Q: What density has been measured for (NH4)2CrF5(H2O)6 (C2/c)?
A: 1.7 g/cm³.